Experimental results

When MgCl2 (298 K) is measured, the heat capacity is 17 cal/(mol K).
When SiO2 (amorphous, vitreous, 298 K) is measured, the heat capacity is 10.6 cal/(mol K).
Researchers measured As2S2 (298 K) and found that its heat capacity is 22.482 cal/(mol K).
When Cr (298 K) is measured, the heat capacity is 5.24 cal/(mol K).
Researchers measured Th3N4 (293 K) and found that its heat capacity is 37.1 cal/(mol K).
When Fe7S8 (pyrrhotite, sulfur-rich, 298 K) is measured, the heat capacity is 95.26 cal/(mol K).
When Ba(BrO3)2(H2O) (298 K) is measured, the heat capacity is 53.5 cal/(mol K).
When CaSO4(H2O)2 (282 to 373 K) is measured, the heat capacity is 46.8 cal/(mol K).
Researchers measured Sn (α (grey tin)) and found that its heat capacity is 6.16 cal/(mol K).
Researchers measured MgCl2(H2O)6 (298 K) and found that its heat capacity is 75.46 cal/(mol K).
Researchers measured LiCl(H2O) (279 to 360 K) and found that its heat capacity is 23.6 cal/(mol K).
Researchers measured Ca3(PO4)2 (β (low-temperature form), 298 K) and found that its heat capacity is 54.45 cal/(mol K).
Researchers measured K2SO4 (298 K) and found that its heat capacity is 31.1 cal/(mol K).
Researchers measured K (276.5 K) and found that its heat capacity is 6.9 cal/(mol K).
When Nd (dhcp, 298 K) is measured, the heat capacity is 6.56 cal/(mol K).
Researchers measured Na2HPO4 (298.15 K) and found that its heat capacity is 32.34 cal/(mol K).
Researchers measured In2O3 (mean over the temperature range, 273 to 373 K) and found that its heat capacity is 22.4 cal/(mol K).
When Ba2TiO4 (298 K) is measured, the heat capacity is 36.48 cal/(mol K).
When CsCl (298 K) is measured, the heat capacity is 12.6 cal/(mol K).
When Sb is measured, the heat capacity is 6.38 cal/(mol K).
Researchers measured Co(NH3)5Cl3 ([Co(NH3)5Cl]Cl2) and found that its heat capacity is 57.2 cal/(mol K).
Researchers measured Al (293 K) and found that its heat capacity is 5.72 cal/(mol K).
When Mg2SiO4 (Pnma, olivine, 298 K) is measured, the heat capacity is 28.21 cal/(mol K).
When BeAl2O4 (mean over the range, 273 to 373 K) is measured, the heat capacity is 25.4 cal/(mol K).
When MgCO3 (298 K) is measured, the heat capacity is 18.5 cal/(mol K).
Researchers measured NbB2 (298 K) and found that its heat capacity is 11.445 cal/(mol K).
Researchers measured Mo (274.7 K) and found that its heat capacity is 5.53 cal/(mol K).
Researchers measured SrO (298 K) and found that its heat capacity is 10.762 cal/(mol K).
Researchers measured Na2Ti2O5 (298 K) and found that its heat capacity is 41.68 cal/(mol K).
Researchers measured FeAl2O4 (298 K) and found that its heat capacity is 29.53 cal/(mol K).
When MnSO4 (from fit to measurements at 200-600 K, 298.15 K) is measured, the heat capacity is 24.04 cal/(mol K).
Researchers measured Ho (hexagonal close-packed, 298 K) and found that its heat capacity is 6.83 cal/(mol K).